SiC (ceramic, sintered, 1473 K) by measurement -> Poisson's ratio 0.192
PbF2 (Fm-3m, fluorite, Hill average of single-crystal constants, 300 K) by measurement -> Poisson's ratio 0.333
UN (Fm-3m, rock salt) by measurement -> Poisson's ratio 0.24
Zn (P63/mmc, hcp) by measurement -> Poisson's ratio 0.235
Ni (annealed, 298 K) by measurement -> Poisson's ratio 0.31
(Mg0.85Fe0.11)2SiH0.16O4 (Fd-3m, ringwoodite, isotropic aggregate from single-crystal constants, hydrous, 298 K) by measurement -> Poisson's ratio 0.256
SiC (P63mc, 4H) by measurement -> Poisson's ratio 0.14
Cr (300 K) by measurement -> Poisson's ratio 0.212
CsBr by measurement -> Poisson's ratio 0.27
Cu (polycrystal, fcc) by measurement -> Poisson's ratio 0.344
Co2SiO4 (isotropic aggregate average, 300 K) by measurement -> Poisson's ratio 0.317
Al2O3 (ceramic, highly dense) by measurement -> Poisson's ratio 0.23
Fe2O3 (R-3c, hematite) by measurement -> Poisson's ratio 0.28
Be (P63/mmc, hcp) by measurement -> Poisson's ratio 0.08
AlSb (F-43m, zincblende) by measurement -> Poisson's ratio 0.33
Si (film, LPCVD polysilicon, deposited at 580 °C, annealed at 1050 °C) by measurement -> Poisson's ratio 0.2
PbS (Fm-3m, galena) by measurement -> Poisson's ratio 0.3
Si by measurement -> Poisson's ratio 0.215
SiC (ceramic, direct-sintered, density 3.15 g/cm3, 298 K) by measurement -> Poisson's ratio 0.21
Al2O3 (α) by measurement -> Poisson's ratio 0.23
Y2O3 by measurement -> Poisson's ratio 0.29
Ni (quasi-isotropic, 298 K) by measurement -> Poisson's ratio 0.3098
Ti3AlC2 (P63/mmc) by measurement -> Poisson's ratio 0.2
Cr3C2 (Pnma, Cr3C2 type) by measurement -> Poisson's ratio 0.28
Ti0.75Zr0.25NiSn (polycrystal, half-Heusler, hot-pressed) by measurement -> Poisson's ratio 0.268
CdF2 (Fm-3m, fluorite, Hill average of single-crystal constants, 295 K) by measurement -> Poisson's ratio 0.358
Al2O3 (ceramic, high-density) by measurement -> Poisson's ratio 0.23
Cu (fcc, load along [110], transverse strain along [1-10]; from measured elastic constants, along [110], 0 K) by measurement -> Poisson's ratio -0.138
Ti3AlCN by measurement -> Poisson's ratio 0.21
MgO (Kodak Irtran 5) by measurement -> Poisson's ratio 0.2
C (amorphous, film, tetrahedral amorphous carbon (ta-C), about 80% sp3, pulsed laser deposited, annealed in argon) by measurement -> Poisson's ratio 0.17
(Mg0.91Fe0.085)2SiO4 (olivine, Hill average of single-crystal constants, 298 K) by measurement -> Poisson's ratio 0.244